InAs (cubic) by measurement -> heat of fusion 77 kJ/mol
S (monoclinic) by measurement -> heat of fusion 1.67 kJ/mol
AuSn by measurement -> heat of fusion 24.7 kJ/mol
Cd3As2 by measurement -> heat of fusion 74.1 kJ/mol